Measured properties

Measurements on ZnO (P63mc, wurtzite) yield a density of 5.624 g/cm³.
By experiment, one obtains for Tl4SiS4 (monoclinic, calculated from lattice parameters) a density of 6.59 g/cm³.
Measurements on KSbF3NO3 (Pbca, orthorhombic) yield a density of 3.29 g/cm³.
Measurements on WO3 (crystalline, approximate) yield a density of 7.16 g/cm³.
Measurements on AlSi5N7O (β, calculated from lattice parameters) yield a density of 3.151 g/cm³.
By experiment, one obtains for CuCl2(H2O)2 (orthorhombic, 298 K) a density of 2.51 g/cm³.
By experiment, one obtains for Ge (amorphous, film, sputtered at 575 K substrate temperature, may contain microvoids) a density of 5.14 g/cm³.
Measurements on LiI (Tl-activated) yield a density of 4.06 g/cm³.
Measurements on AlN (theoretical (fully dense)) yield a density of 3.26 g/cm³.
Measurements on Li0.99Sb5.67S9 (P-1, X-ray density) yield a density of 4.32 g/cm³.
Measurements on HgS (cinnabar, from specific gravity of mineral) yield a density of 8.1 g/cm³.
By experiment, one obtains for NaCa2Al5Si5O20(H2O)6 (thomsonite) a density of 2.386 g/cm³.
Measurements on KCdCl3 (Pnma, E24) yield a density of 3.33 g/cm³.
By experiment, one obtains for CaAl2Si2O7(OH)2(H2O) (lawsonite, specific gravity of mineral) a density of 3.1 g/cm³.
Measurements on NiAs (niccolite, 298 K) yield a density of 7.775 g/cm³.
Measurements on NaCl (Fm-3m, halite, mineral specific gravity) yield a density of 2.1 g/cm³.
By experiment, one obtains for FeZn7 (δ1) a density of 7.25 g/cm³.
Measurements on LiOH (tetragonal, 298 K) yield a density of 1.46 g/cm³.
By experiment, one obtains for KAlSi3O8 (microcline, 293 K) a density of 2.57 g/cm³.
Measurements on Gd2S3 (Pnma, orthorhombic) yield a density of 6.175 g/cm³.
By experiment, one obtains for Co2C a density of 7.651 g/cm³.
By experiment, one obtains for Ca(NO3)2(H2O)4 (β, 298 K) a density of 1.82 g/cm³.
By experiment, one obtains for ThGeSe (tetragonal, experimental density) a density of 8.75 g/cm³.
By experiment, one obtains for Lu3Fe5O12 (Ia-3d, garnet, theoretical density from lattice constant) a density of 7.148 g/cm³.